Experimental results

In the laboratory, Hg3S2Cl2 (β, cubic) shows a unit cell of a = 17.99 Å.
According to lab measurements, MnAl2(PO4)2(OH)2(H2O)6 (kayrobertsonite, triclinic, 298 K) has a unit cell of a = 10.06 Å, b = 10.17 Å, c = 6.11 Å.